Reported measurements

## InSb (3d5/2, for In)
Lab-measured results
core-level binding energy: 444.3 eV